Measured properties

## Th0.0172U0.9828Be13
Experimental results
unit cell: a = 10.258 Å

## MgB2 (polycrystal, in situ reacted in iron-sheathed tape, along a)
Experimental results
unit cell: a = 3.085 Å

## Ca(OH)2 (hP3)
Experimental results
unit cell: a = 3.59 Å

## LiInGe (F-43m, MgAgAs type)
Experimental results
unit cell: a = 6.304 Å

## EuO (Fm-3m, rock-salt)
Experimental results
unit cell: a = 5.143 Å

## Ni50.6Mn28.8Ga20.6 (Fm-3m, polycrystal, L21 austenite, as-spun fibre, high-temperature phase)
Experimental results
unit cell: a = 5.84 Å

## ThCo5 (P6/mmm, CaZn5 type)
Experimental results
unit cell: c = 4.039 Å

## NaTaO3 (orthorhombic perovskite, Cmcm)
Experimental results
unit cell: a = 7.779 Å, b = 7.782 Å, c = 7.79 Å

## Mg2FeH6 (Fm-3m, K2PtCl6 type)
Experimental results
unit cell: a = 6.446 Å

## LiH3(SeO3)2 (monoclinic)
Experimental results
unit cell: a = 6.26 Å, b = 7.89 Å, c = 5.43 Å

## Ge (Fd-3m, diamond)
Experimental results
unit cell: a = 5.67 Å

## KFeF4 (orthorhombic)
Experimental results
unit cell: a = 7.596 Å, b = 7.768 Å, c = 12.27 Å

## CuSm3SnS7 (hexagonal)
Experimental results
unit cell: a = 9.89 Å

## TaGe2 (P6222, CrSi2 type)
Experimental results
unit cell: a = 4.943 Å

## Ho2Fe17C2.5 (P63/mmc, Th2Ni17 type, C content approximate, 298 K)
Experimental results
unit cell: a = 8.61 Å, c = 8.43 Å

## K0.196ZrS2 (powder)
Experimental results
unit cell: a = 3.644 Å, c = 39.83 Å